Reported measurements

## Mn4N0.697C0.303
Experimental results
Curie temperature: 848 K

## Tb (helical to ferromagnetic transition)
Experimental results
Curie temperature: 220 K

## Gd (α)
Experimental results
Curie temperature: 297 K

## La0.469Sm0.201Pb0.33MnO3
Experimental results
Curie temperature: 286 K

## Cu2MnSn
Experimental results
Curie temperature: 528 K

## Gd (P63/mmc, hcp)
Experimental results
Curie temperature: 292.7 K

## Gd2Co17
Experimental results
Curie temperature: 1209 K

## MnFe2O4 (Fd-3m, spinel, 20% inverse cation distribution)
Experimental results
Curie temperature: 573 K

## La0.80Ag0.20MnO3 (perovskite)
Experimental results
Curie temperature: 278 K

## Ni44Co6Mn40Sn10 (austenite, austenite phase, above martensitic transformation near 390 K)
Experimental results
Curie temperature: 440 K

## PaCl4 (body-centred tetragonal)
Experimental results
Curie temperature: 183 K

## Sn0.95Fe0.05O2 (film, composition is that of the target)
Experimental results
Curie temperature: 610 K

## Cd0.4Mn2.6O4
Experimental results
Curie temperature: 24.5 K

## Y2CoRuO6
Experimental results
Curie temperature: 82 K

## Fe2(SO4)3 (monoclinic, L-type ferrimagnetic ordering temperature)
Experimental results
Curie temperature: 28.8 K

## Fe88B12 (crystalline, single phase)
Experimental results
Curie temperature: 878 K

## CuCr2Se3.2Br0.8
Experimental results
Curie temperature: 307 K

## CoCr2O4 (spinel)
Experimental results
Curie temperature: 100 K

## NdFe10SiC0.5 (I41/amd, BaCd11 type)
Experimental results
Curie temperature: 410 K

## Mn2NiGa (F-43m, inverse Heusler austenite)
Experimental results
Curie temperature: 588 K

## La0.667Ca0.333MnO3 (approximate value)
Experimental results
Curie temperature: 270 K

## Ga0.937Mn0.063N (film)
Experimental results
Curie temperature: 8 K

## Ni0.645Pd0.355 (polycrystal, approximate, annealed, from thermal expansion)
Experimental results
Curie temperature: 537 K

## La1.2Sr1.8Mn2O7 (layered Sr3Ti2O7 type)
Experimental results
Curie temperature: 124 K

## Fe (Im-3m, bcc)
Experimental results
Curie temperature: 1043 K

## Pr (Fm-3m, fcc)
Experimental results
Curie temperature: 8.7 K

## Ba6Eu2Al8Si36 (type I clathrate)
Experimental results
Curie temperature: 32 K

## Fe3Si
Experimental results
Curie temperature: 840 K

## Gd2Fe14B
Experimental results
Curie temperature: 669 K

## HoCo12B6 (R-3m)
Experimental results
Curie temperature: 147 K

## Gd2Co14B
Experimental results
Curie temperature: 1053 K

## Mg0.8Fe2O3.3F0.7 (Fd-3m, ceramic, spinel)
Experimental results
Curie temperature: 693 K